Laboratory data

composition, source, superconducting temperature [K]
Cu1.2Mo6S8 (Chevrel phase), lab-measured, 5.6
"Tm(Rh0.85Ru0.15)4B4 (I41/acd, LuRu4B4 type)", lab-measured, 8.3
FeTe0.6Se0.4, lab-measured, 13
Ta, lab-measured, 4.39
CaOs4P12 (filled skutterudite), lab-measured, 2.5
PbMo6S8 (Chevrel phase), lab-measured, 12.6
Sm1.2Mo6Se8 (Chevrel), lab-measured, 6.8
"Rb3C60 (powder, onset, nominal composition, C60 grown from CS2)", lab-measured, 30
Nb0.3SiV2.7, lab-measured, 12.8
La (β), lab-measured, 6.06
Tl, lab-measured, 2.37
"W0.60Re0.40 (Pm-3n, film, A15)", lab-measured, 11